Reported measurements

- Y0.85Ca0.15Ba2Cu2.85Ni0.15O7 (ceramic, nominal composition, oxygen content 7-delta): unit cell (measured) a = 3.836 Å, b = 3.879 Å, c = 11.676 Å
- FePd3 (Pm-3m, Cu3Au type): unit cell (measured) a = 3.855 Å
- (NH4)2Se(SO3)2: unit cell (measured) a = 6.74 Å, b = 8.96 Å, c = 14 Å
- SrTi0.8Fe0.2O3 (film, perovskite, strained sol-gel polycrystalline film on LaNiO3/Si(100), nominal composition, 298 K): unit cell (measured) a = 3.908 Å
- Li0.11MgZn1.89 (P63/mmc, 14-layer Laves phase): unit cell (measured) a = 5.215 Å, c = 59.89 Å
- CuLaO2 (R-3m, delafossite): unit cell (measured) a = 3.833 Å, c = 17.092 Å
- Zn3(PO4)2(H2O)4 (hopeite): unit cell (measured) a = 10.64 Å, b = 18.32 Å, c = 5.03 Å
- Al0.2Si1.8N1.8O1.2 (O-SiAlON, orthorhombic): unit cell (measured) b = 8.905 Å
- CuBa2Ca3Cu4O12 (Cu1234, nominal formula, oxygen deficient): unit cell (measured) a = 3.856 Å, c = 17.993 Å
- La4Ge3Se6S6 (rhombohedral): unit cell (measured) a = 19.777 Å, c = 8.245 Å
- RbTiOPO4: unit cell (measured) a = 12.98 Å
- LaGa0.62Sn0.32Sb2 (LaSn0.75Sb2 type, orthorhombic): unit cell (measured) a = 4.375 Å, b = 23.009 Å, c = 4.418 Å
- SrFe12O19 (P63/mmc): unit cell (measured) c = 22.98 Å
- Ce2Fe12.65Mn4.35 (P63/mmc, Th2Ni17 type): unit cell (measured) a = 8.473 Å, c = 8.356 Å
- YbAl3(BO3)4 (R32): unit cell (measured) a = 9.251 Å, c = 7.189 Å
- La0.8Ca0.2Cr0.87Co0.1Mn0.03O3 (powder, orthorhombic perovskite): unit cell (measured) a = 5.474 Å, b = 7.77 Å, c = 5.524 Å
- Ca0.936Mg0.064CO3 (R-3c, calcite): unit cell (measured) a = 4.967 Å, c = 16.963 Å
- ZrN (Fm-3m, NaCl type): unit cell (measured) a = 4.567 Å
- Y3Sc2Ga3O12 (Ia-3d, garnet): unit cell (measured) a = 12.446 Å
- Na7V3Al(PO4)(P2O7)4 (P-421c): unit cell (measured) a = 14.149 Å, c = 6.293 Å
- TmRu3B2 (P6/mmm, hexagonal CeCo3B2 type): unit cell (measured) a = 5.461 Å
- Th0.17Nb0.68W0.32O3 (Pm-3m, cubic, Nb-rich limit of cubic phase): unit cell (measured) a = 3.882 Å
- ThNi2Si2 (I4/mmm, ThCr2Si2 type): unit cell (measured) a = 4.076 Å, c = 9.551 Å
- CeO1.145F (Fm-3m, cubic fluorite): unit cell (measured) a = 5.66 Å
- Pb2Fe2O5 (δ, tetragonal): unit cell (measured) a = 7.79 Å, c = 15.85 Å
- TmBa2Cu3O6.07 (tetragonal): unit cell (measured) a = 3.849 Å, c = 11.788 Å
- Nd2AlO3N (I4mm): unit cell (measured) a = 3.705 Å, c = 12.53 Å
- Ti6O11 (triclinic Magneli phase, triclinic, alpha 98.5, beta 120.8, gamma 108.5 deg): unit cell (measured) a = 5.56 Å, b = 7.14 Å, c = 24.04 Å
- Nb5Ni (Fd-3m, powder, Ti2Ni type): unit cell (measured) a = 11.64 Å
- Mo3Si (Pm-3n, A15): unit cell (measured) a = 4.9 Å
- SiC (P63mc, carborundum II (B6)): unit cell (measured) a = 3.101 Å, c = 15.2 Å
- Pb2As2S5 (dufrénoysite): unit cell (measured) a = 7.9 Å